compound & method & magnetic order \\
\hline
URhIn5 (P4/mmm, HoCoGa5 type) & experiment & antiferromagnetic \\
Mn3Si (Heusler type, incommensurate spin density wave) & experiment & antiferromagnetic \\
Fe3S4 (NiAs type) & experiment & ferrimagnetic \\
CoPS3 (C2/m, monoclinic) & experiment & antiferromagnetic \\
Pd0.98Gd0.02 & experiment & ferromagnetic \\
SrMnO3 (perovskite, bulk) & experiment & antiferromagnetic \\
NaFe(MoO4)2 & experiment & antiferromagnetic \\
MnTe (hexagonal, NiAs-related) & experiment & antiferromagnetic \\
BaFe2As2 (122 type) & experiment & antiferromagnetic \\
YBa2Cu3O6 (Cu moments) & experiment & antiferromagnetic \\
CuFe0.7Cr1.3O4 (spinel) & experiment & ferrimagnetic \\
TiFe2 (P63/mmc, hexagonal Laves, MgZn2 type, Fe on h sites; a sites not ordered) & experiment & antiferromagnetic \\
TmCrO3 (Cr sublattice, with weak ferromagnetism) & experiment & antiferromagnetic \\
KMnF3 (canted, weak ferromagnetism below 81.5 K) & experiment & antiferromagnetic \\
MnB2 (P6/mmm) & experiment & antiferromagnetic \\
U3Sb4 (I-43d, Th3P4 type) & experiment & ferromagnetic \\